formula, source, linear thermal expansion coefficient [10⁻⁶/K]
"SiC (ceramic, 298 to 373 K)", lab-measured, 3.8
"MgF2 (P42/mnm, rutile, along c, 883 K)", lab-measured, 22
"CaF2 (Fm-3m, fluorite, 313 K)", lab-measured, 19
La0.6Sr0.4Co0.2Fe0.8O3 (oxygen content 3-delta), lab-measured, 15
"Pu (δ, within the phase's stability range)", lab-measured, -9
SiC, lab-measured, 4.8
Cd (200 K), lab-measured, 30
"SrCu3Fe4O12 (A-site-ordered perovskite, 170 to 270 K)", lab-measured, -23
"Ti (α, in the basal plane, 273 to 873 K)", lab-measured, 9.6
Ta (873 K), lab-measured, 6.8
"Pu (Fddd, γ, mean linear coefficient)", lab-measured, 35
"SiO2 (amorphous, fused silica, 273 to 573 K)", lab-measured, 0.56